compound, source, static permittivity
"BaTiO3 (tetragonal, unclamped, along c)", measured, 170
"BaSnO3 (Pm-3m, cubic perovskite, 298 K)", measured, 17
"Mg0.7Zn0.3TiO3 (ceramic, microwave, sintered at 1200 C)", measured, 19.8
NdAlO3, measured, 22.5
"Na0.5Bi4.5Ti4O15 (ceramic, bismuth layer structure, m = 4, unoriented, ordinarily fired, poled, free, along poling axis, 0.1 wt% MnCO3 added)", measured, 140
Zn2Ti0.333Zr0.667O4 (β), measured, 27
"NaBr (Fm-3m, NaCl type)", measured, 6.4
"Li0.5Bi0.5MoO4 (ceramic, at microwave frequency)", measured, 44.4